Laboratory data

| compound | unit cell, measured |
|---|---|
| K2MoO4 (powder, monoclinic) | a = 12.345 Å, b = 6.078 Å, c = 7.535 Å |
| MoSi2 (tetragonal) | a = 3.2 Å, c = 7.88 Å |
| La0.75Y0.25Sc3(BO3)4 (R32, huntite type) | a = 9.805 Å, c = 7.98 Å |
| Te (hexagonal, 298 K) | a = 4.457 Å, c = 5.929 Å |
| PrBa2Cu2.4Zn0.6O7 (ceramic, oxygen content 7-δ) | a = 3.91 Å, b = 3.923 Å, c = 11.689 Å |
| BiMnO3 (powder, distorted perovskite, monoclinic C2, 20 K) | a = 9.532 Å, b = 5.605 Å, c = 9.849 Å |
| O2 (α, 15 K) | a = 5.403 Å, b = 3.429 Å, c = 5.086 Å |
| Ca4(PO4)2O (monoclinic) | a = 7.014 Å, b = 11.978 Å, c = 9.465 Å |